Laboratory data

| composition | shear modulus [GPa], measured |
|---|---|
| Cu (polycrystal, bulk reference material) | 45 |
| TiC (polycrystal, 298 K) | 183 |